Measured properties

Experiments find that Hg (solid, solid, probably near melting point) has a longitudinal speed of sound of 1.7 km/s.
Experiments find that Cu has a longitudinal speed of sound of 4.62 km/s.
Experiments find that Ba6Dy2Al4O15 (ceramic, about 96% dense ceramic, 298 K) has a longitudinal speed of sound of 4.526 km/s.
Experiment gives MgCO3 (magnesite) a longitudinal speed of sound of 8.2 km/s.
Experiment gives NaCl (halite) a longitudinal speed of sound of 4.78 km/s.
Experiment gives CsBr (Pm-3m, CsCl type, Hill average of single-crystal constants, 286 K) a longitudinal speed of sound of 2.491 km/s.
Experiments find that KCl (Fm-3m, rock salt, Hill average from single-crystal elastic constants, 298 K) has a longitudinal speed of sound of 3.946 km/s.
Experiments find that K has a longitudinal speed of sound of 2.597 km/s.
Experiment gives Al (rolled, isotropic) a longitudinal speed of sound of 6.42 km/s.
Experiment gives CoSb3 (Im-3, skutterudite, 95% dense, 298 K) a longitudinal speed of sound of 4.65 km/s.
Experiment gives CaMg(CO3)2 (dolomite, isotropic polycrystalline average) a longitudinal speed of sound of 6.93 km/s.
Experiments find that CaMoO4 (tetragonal, Hill average of single-crystal constants, adiabatic, 298 K) has a longitudinal speed of sound of 5.601 km/s.